Cu (oxygen-free, UNS C10100, 293 to 573 K) by measurement -> linear thermal expansion coefficient 17.7 10⁻⁶/K
SrMo0.5V0.5O3 (perovskite, oxygen-deficient, in air, 373 to 773 K) by measurement -> linear thermal expansion coefficient 13.3 10⁻⁶/K
SiC (ceramic, pressureless sintered, density 3.13 g/cm3, 298 to 1473 K) by measurement -> linear thermal expansion coefficient 4.8 10⁻⁶/K
BeO by measurement -> linear thermal expansion coefficient 6.7 10⁻⁶/K
AlN (hexagonal, 373 to 1272 K) by measurement -> linear thermal expansion coefficient 5.69 10⁻⁶/K
ZrO2 (tetragonal) by measurement -> linear thermal expansion coefficient 12 10⁻⁶/K
Sm0.7Sr0.3MnO3 by measurement -> linear thermal expansion coefficient 9.9 10⁻⁶/K
NdBa0.5Sr0.5Co1.8Cu0.2O5 (P4/mmm, ceramic, tetragonal double perovskite, average over unstated temperature range; oxygen content 5+delta) by measurement -> linear thermal expansion coefficient 21.01 10⁻⁶/K